[measured] AuGa (Pnma, B31): superconducting temperature = 1.2 K
[measured] Bi2Sr2Sm1.64Ce0.36Cu2O10 (P4/nmm): superconducting temperature = 16 K
[measured] Mo3Al2C (filled beta-Mn type): superconducting temperature = 10 K
[measured] Ta0.335Nb0.335Hf0.11Zr0.11Ti0.11: superconducting temperature = 7.7 K